Reported measurements

compound, source, Curie temperature [K]
BaMg2Fe16O27 (W-type hexaferrite), measured, 713
Er (antiferromagnetic to ferromagnetic transition), measured, 20
"EuB6 (Pm-3m, lower of two ferromagnetic transitions)", measured, 12
"MnCoSn (P63/mmc, Ni2In type)", measured, 145
"(Bi0.92Mn0.08)2Se3 (film, bulk of film)", measured, 5.5
CdCr2S4 (spinel), measured, 84
Tb0.2Gd0.8Al2 (in 19 kOe field), measured, 168
Pr0.6Dy0.4Al2 (in a field of 19 kOe), measured, 56